- Mn4N: unit cell (lab-measured) a = 3.865 Å
- Dy2O2S (P-3m1, La2O3 type): unit cell (lab-measured) a = 3.803 Å, c = 6.603 Å
- Ca5(PO4)3F (fluorapatite, synthetic): unit cell (lab-measured) a = 9.367 Å, c = 6.884 Å
- CuSO4(H2O)5: unit cell (lab-measured) a = 6.141 Å, b = 10.736 Å, c = 5.986 Å
- PrCrO4 (powder): unit cell (lab-measured) a = 6.98 Å, b = 7.16 Å, c = 6.63 Å
- CoMn2O4 (I41/amd, tetragonal spinel): unit cell (lab-measured) a = 5.72 Å, c = 9.28 Å
- Ge1.57Sb10.43Te5 (trigonal): unit cell (lab-measured) a = 4.258 Å, c = 97.23 Å
- Na12Ca3Fe2(Si6O18)2 (imandrite): unit cell (lab-measured) a = 10.331 Å, b = 10.546 Å, c = 7.426 Å
- KCl (298 K): unit cell (lab-measured) a = 6.3 Å
- Co3Ta (β, hexagonal): unit cell (lab-measured) a = 9.411 Å, c = 15.5 Å
- CrGe (P213, FeSi type (B20)): unit cell (lab-measured) a = 4.789 Å
- Ba0.82Ca0.18Zr0.08Ti0.92O3 (P4mm, ceramic, tetragonal, 298 K): unit cell (lab-measured) a = 3.984 Å, c = 4.01 Å
- KCaAl3Si3O12(H2O)5 (willhendersonite, triclinic cell, Mayen sample): unit cell (lab-measured) a = 9.21 Å
- Ta2B (tetragonal): unit cell (lab-measured) a = 5.78 Å
- Mn (Im-3m, δ, high-temperature phase): unit cell (lab-measured) a = 3.081 Å
- Y2GeO5 (monoclinic, unique axis c setting): unit cell (lab-measured) a = 14.94 Å, b = 10.58 Å, c = 6.87 Å
- Fe0.840Ni0.160 (powder, bcc, 291 K): unit cell (lab-measured) a = 2.863 Å
- Pb8OCl6(As2O5)2 (gebhardite): unit cell (lab-measured) a = 6.724 Å, b = 11.2 Å, c = 34.19 Å
- Li15(Ge0.75P0.25O4)4 (powder, γII-Li3PO4 type): unit cell (lab-measured) a = 10.783 Å, b = 6.199 Å, c = 5.119 Å
- Na2HgSn2Se6 (tetragonal): unit cell (lab-measured) a = 7.857 Å, c = 20.214 Å
- Ca5Si2O7(CO3)2 (tilleyite): unit cell (lab-measured) a = 15.108 Å, b = 10.241 Å, c = 7.579 Å
- SmTa2Al20: unit cell (lab-measured) a = 14.75 Å
- Ga (iodine structure): unit cell (lab-measured) a = 4.49 Å, b = 7.63 Å, c = 4.51 Å
- BaTiO3 (E2_1 (perovskite type)): unit cell (lab-measured) a = 3.98 Å
- ZrV2 (Fd-3m, MgCu2 type): unit cell (lab-measured) a = 7.43 Å
- MoC (γ' hexagonal (B_i)): unit cell (lab-measured) a = 2.932 Å
- MnTe (hexagonal): unit cell (lab-measured) a = 4.15 Å, c = 6.71 Å
- TaC0.91 (Fm-3m, NaCl type): unit cell (lab-measured) a = 4.456 Å
- MgSiO3 (I41/a, powder, tetragonal garnet): unit cell (lab-measured) a = 11.472 Å, c = 11.398 Å
- LiBr (Fm-3m, rock salt): unit cell (lab-measured) a = 5.48 Å
- Ti0.9O0.1 (α, O in solid solution): unit cell (lab-measured) a = 2.959 Å, c = 4.72 Å
- U (orthorhombic): unit cell (lab-measured) a = 2.852 Å, c = 4.945 Å